Reported measurements

Experiment gives Lu (polycrystal, flagged as not well substantiated) a work function of 3.3 eV.